Ag2MnSnS4 is a semiconductor whose band gap is approximately 2.0 eV.

CaS is characterized by a band gap of 4.4 eV.